{"formula": "Sc (3s, relative to vacuum level (work function added), for Sc)", "source": "measured", "core-level binding energy [eV]": 54.64}
{"formula": "RbCl (3p3/2, for Rb)", "source": "measured", "core-level binding energy [eV]": 239}